Values from experiment

formula & method & thermal conductivity [W/(m K)] \\
\hline
AlN (bulk grown by modified HVPE, dislocation density below 10^3 cm-2, 298 K) & experiment & 295 \\